Experimental results

When Cu (298 K) is measured, the elastic constant C12 is 123 GPa.
Researchers measured InAs0.91Sb0.09 (F-43m, zinc-blende, 298 K) and found that its elastic constant C12 is 40 GPa.